Reported measurements

Co (hcp, 293 K) by measurement -> resistivity 6.24 μΩ cm
Al (IEC standard value for electrical conductor grade, 293 K) by measurement -> resistivity 2.8264 μΩ cm
Ag (printed as conductivity, 293 K) by measurement -> resistivity 1.64 μΩ cm
Mg (along c, 298 K) by measurement -> resistivity 3.5 μΩ cm
Ta (293 K) by measurement -> resistivity 12.3 μΩ cm
Mg0.991Al0.009 (polycrystal, 300 K) by measurement -> resistivity 6.37 μΩ cm
Ni0.9Fe0.1 (solid solution, 10 at.% solute, 273 K) by measurement -> resistivity 12.4 μΩ cm
TaSe2 (2H, in the basal plane, 300 K) by measurement -> resistivity 132 μΩ cm
Os (polycrystal, 273.2 K) by measurement -> resistivity 8.1 μΩ cm
PuPt3 (Pm-3m, AuCu3 type, 300 K) by measurement -> resistivity 90 μΩ cm
Au0.0055Ag0.9945 (1 wt% Au, 300 K) by measurement -> resistivity 1.84 μΩ cm
Au (intrinsic part, residual resistivity subtracted, 1200 K) by measurement -> resistivity 11.299 μΩ cm
Nb2AsC (211 MAX phase, 300 K) by measurement -> resistivity 130 μΩ cm
Fe (ingot, 99.9% purity) by measurement -> resistivity 11.05 μΩ cm
Al (conductivity, rounded to integer) by measurement -> resistivity 2.63 μΩ cm
La (printed as conductivity, 273 K) by measurement -> resistivity 58.8 μΩ cm
Pt (ideal, residual resistivity subtracted, 160 K) by measurement -> resistivity 5.18 μΩ cm
Ag0.778Pd0.222 (22 wt% Pd) by measurement -> resistivity 10.2 μΩ cm
Ni (pure, 293 K) by measurement -> resistivity 6.93 μΩ cm
Tc (P63/mmc, hcp, 298 K) by measurement -> resistivity 14.9 μΩ cm
Cu (annealed, commercial purity standard, 293 K) by measurement -> resistivity 1.7241 μΩ cm
Y by measurement -> resistivity 60.2 μΩ cm
UIn3 (Pm-3m, AuCu3 type, 300 K) by measurement -> resistivity 105 μΩ cm
Fe (293 K) by measurement -> resistivity 9.64 μΩ cm
Zn (hexagonal, along c, 293 K) by measurement -> resistivity 6.13 μΩ cm
Ta2N (P63/mmc, hexagonal) by measurement -> resistivity 263 μΩ cm
Ti2GeC (MAX phase, residual resistivity ratio 3.2, 300 K) by measurement -> resistivity 30 μΩ cm
Cr (273 K) by measurement -> resistivity 12.1 μΩ cm
Mg0.991Al0.009 (alloy, composition converted from wt%, 100 K) by measurement -> resistivity 2.78 μΩ cm
Cu (approximate value) by measurement -> resistivity 1.8 μΩ cm
Pa (polycrystal, 78.2 K) by measurement -> resistivity 6.1 μΩ cm
W (commercial purity, 298 K) by measurement -> resistivity 5.65 μΩ cm